Sb₂Zr₃ has no bandgap: it is a metal.

OsZr is a metal ($E_g$ = 0 eV).